Measurements on TiB2 (film, hexagonal, 1s, B-Ti bond, film containing 4.26 at.% Ni, C 1s at 284.8 eV, for B, 298 K) yield a core-level binding energy of 187.85 eV. By experiment, one obtains for ZnO (P63mc, powder, wurtzite, O 1s, lattice oxygen, C 1s reference at 284.6 eV, for O) a core-level binding energy of 530.2 eV.